Reported measurements

Al (heat of atomization at 25 C, 298 K) | experimental | cohesive energy 78 kcal/mol
K (enthalpy of formation of gaseous atoms, 298 K) | experimental | cohesive energy 22 kcal/mol